Experimental results

- FeSbS (P21/c, gudmundite, measured on natural mineral): density (measured) 6.72 g/cm³
- Ca5(PO4)3F (fluorapatite): density (measured) 3.2007 g/cm³
- As2O5 (powder, described as amorphous powder): density (measured) 4.32 g/cm³
- Yb2(SO4)3(H2O)8: density (measured) 3.29 g/cm³
- NaH2PO4H2O (Pnma, orthorhombic): density (measured) 2.04 g/cm³
- LaB6 (cubic, theoretical density): density (measured) 4.71 g/cm³
- ZnGa2S4 (defect chalcopyrite (uncertain)): density (measured) 3.8 g/cm³
- Te (293 K): density (measured) 6.235 g/cm³